Laboratory data

I10Si44 (Pm-3n, type I clathrate) by measurement -> unit cell a = 10.419 Å